Laboratory data

formula & method & heat capacity [cal/(mol K)] \\
\hline
SrBr2(H2O)1 (277 to 370 K) & experiment & 29 \\
Na (298.15 K) & experiment & 6.7 \\